- SiC (ceramic, commercial substrate): linear thermal expansion coefficient (measured) 3.7 10⁻⁶/K
- BeO (ceramic, semi-sintered, 3-7% porosity, up to about 1400 C): linear thermal expansion coefficient (measured) 9.5 10⁻⁶/K
- Os (in the basal plane, 523 K): linear thermal expansion coefficient (measured) 4.6 10⁻⁶/K
- Se (amorphous): linear thermal expansion coefficient (measured) 56 10⁻⁶/K
- Al6Si2O13 (ceramic, mullite, insulator ceramic, 298 to 573 K): linear thermal expansion coefficient (measured) 4 10⁻⁶/K
- KI (Fm-3m, rocksalt, 293 K): linear thermal expansion coefficient (measured) 40.5 10⁻⁶/K
- NaCN (Fm-3m, cubic, NaCl type (NaCN I), 293 K): linear thermal expansion coefficient (measured) 58 10⁻⁶/K
- ZnS (m-ZnS grade): linear thermal expansion coefficient (measured) 7 10⁻⁶/K
- Sm2O3 (293 to 1273 K): linear thermal expansion coefficient (measured) 9.9 10⁻⁶/K
- Al2O3 (along c, 273 to 1700 K): linear thermal expansion coefficient (measured) 9.02 10⁻⁶/K
- NaBi(MoO4)2 (scheelite type, along c, 293 K): linear thermal expansion coefficient (measured) 21.7 10⁻⁶/K
- Al3Ti: linear thermal expansion coefficient (measured) 13.5 10⁻⁶/K